Values from experiment

In the laboratory, PbTiO3 (ceramic) shows a density of 7.72 g/cm³.